Task: give the experimental result for Pb (minimum over crystal directions).
Answer: Young's modulus 11 GPa

Q: What Young's modulus has been measured for Rh (fcc)?
A: 359 GPa.